La5Ge3 was studied experimentally, and its microindentation hardness equals 345 kgf/mm².
Cu2SnTe3 (ZnS type, usually 50 g load) was studied experimentally, and its microindentation hardness equals 201 kgf/mm².
TlBr0.44I0.56 (mixed crystal at melting minimum; percent composition taken as mol%) was studied experimentally, and its microindentation hardness equals 30 kgf/mm².
As measured, Cu0.933Sn0.067 (film, electrodeposited, 11.8 wt% Sn) is found to have a microindentation hardness of 216 kgf/mm².